Experimental results

| compound | density [g/cm³], measured |
|---|---|
| Cu3(CO3)2(OH)2 (azurite) | 3.7 |